Values from experiment

In the laboratory, GaN (P63mc, wurtzite, density-of-states, 300 K) shows a hole mass of 0.8 m_e.
In the laboratory, GaSb (F-43m, zincblende, split-off) shows a hole mass of 0.14 m_e.